Values from experiment

By experiment, one obtains for TbB66 (cubic) a melting point of 2100 °C.
By experiment, one obtains for NH4NO3 (ε, cubic) a melting point of 169.6 °C.
By experiment, one obtains for Rb3SmF6 (congruent) a melting point of 916 °C.
Measurements on Se (γ hexagonal) yield a melting point of 217 °C.
Measurements on LiAlSi2O6 (spodumene) yield a melting point of 1430 °C.
By experiment, one obtains for Ta2O5 (orthorhombic) a melting point of 1785 °C.
By experiment, one obtains for Ca (99.04% pure, vacuum distilled) a melting point of 845 °C.
By experiment, one obtains for PbO a melting point of 870 °C.
Measurements on RbCrCl3 yield a melting point of 606 °C.
Measurements on TlNiCl3 yield a melting point of 632 °C.
Measurements on S (orthorhombic, metastable melting, triple point with liquid and vapour) yield a melting point of 115 °C.
Measurements on Sr2Nb2O7 (powder, approximate, congruent) yield a melting point of 1700 °C.